Experimental results

compound, source, refractive index
"Ca4MgB12As2O28(H2O)18 (at 589 nm, teruggite)", lab-measured, 1.528
"Lu3Al5O12 (Ia-3d, at 633 nm, garnet)", lab-measured, 1.842
"PbNb4O11 (at 532.1 nm, along a, 298 K)", lab-measured, 2.4113
MgF2 (P42/mnm), lab-measured, 1.38
"NaAlSi3O8 (at 589 nm, albite, birefringent, single value)", lab-measured, 1.54
CdF2 (at 11000 nm), lab-measured, 1.45
"SiO2 (at 589 nm, tridymite, single value)", lab-measured, 1.47
"InAs (near band gap, long-wavelength side, 300 K)", lab-measured, 3.5